Measured properties

According to lab measurements, Cu2ZnSnS4 (film, 2p1/2; grown by SILAR, for S) has a core-level binding energy of 162.7 eV. According to lab measurements, SnO2 (3p3/2, for Sn) has a core-level binding energy of 716 eV. In the laboratory, NiO (O 1s, for O) shows a core-level binding energy of 529.9 eV. In the laboratory, MgB2 (1s, for B) shows a core-level binding energy of 188.2 eV. In the laboratory, Ba0.9Sr0.1TiO3 (film, 3d5/2, C 1s at 284.8 eV, nominal composition, nanorod coating with minor TiO2, for Sr) shows a core-level binding energy of 132.6 eV. In the laboratory, Ta2O5 (amorphous, film, 4f7/2, as deposited, C 1s at 285.0 eV, for Ta) shows a core-level binding energy of 26.6 eV. In the laboratory, Pd (3d5/2, for Pd) shows a core-level binding energy of 335.5 eV. According to lab measurements, CsF (5p, relative to vacuum, charging corrected, for Cs) has a core-level binding energy of 15.9 eV. In the laboratory, Cu (2p3/2, relative to Fermi level, for Cu) shows a core-level binding energy of 932.8 eV. According to lab measurements, CaF2 (Fm-3m, fluorite, 2p1/2, untreated mineral surface, for Ca) has a core-level binding energy of 351.25 eV. According to lab measurements, CuO (2p3/2, for Cu) has a core-level binding energy of 933.8 eV. In the laboratory, NiO (film, 2p3/2, Ni2+ component in nonstoichiometric NiOx film, for Ni) shows a core-level binding energy of 853.6 eV. In the laboratory, AlF1.7(OH)1.3(H2O)1 (powder, pyrochlore, F 1s, charge reference C 1s 285 eV, for F) shows a core-level binding energy of 686.7 eV. According to lab measurements, FeOOH (film, γ, line not stated; fitted component of passive film on Cr-Mo steel, for Fe) has a core-level binding energy of 711.3 eV. According to lab measurements, Pb (4f5/2, for Pb) has a core-level binding energy of 142 eV. In the laboratory, GaN (film, (0001) face, N 1s, C 1s at 284.8 eV, p-type Mg-doped, cleaned in H2SO4:H2O2:water, for N) shows a core-level binding energy of 397.6 eV. In the laboratory, Gd2O3 (3d5/2, for Gd) shows a core-level binding energy of 1186 eV. In the laboratory, Ho (3d3/2 (M4), relative to Fermi level, for Ho) shows a core-level binding energy of 1395 eV. In the laboratory, Ag (4s, for Ag) shows a core-level binding energy of 95 eV. In the laboratory, Cu2O (1s, for O) shows a core-level binding energy of 530 eV. According to lab measurements, Cs (N5, for Cs) has a core-level binding energy of 77 eV. In the laboratory, UO2(IO3)2 (4f7/2, for U) shows a core-level binding energy of 385.8 eV. According to lab measurements, SiO2 (amorphous, film, Si 2p, as received, referenced to C 1s at 284.6 eV, for Si) has a core-level binding energy of 103.3 eV. In the laboratory, Cu0.25Co0.75Fe2O4 (powder, 2p3/2 main peak, Cu2+, fresh calcined catalyst, for Cu) shows a core-level binding energy of 934.2 eV.